Values from experiment

Measurements on Sr0.75Ba0.25Nb2O6 (at 633 nm, tetragonal tungsten bronze, in the basal plane, 298 K) yield a refractive index of 2.3.
By experiment, one obtains for NaNO3 (at 589.3 nm, along c, 293 K) a refractive index of 1.3.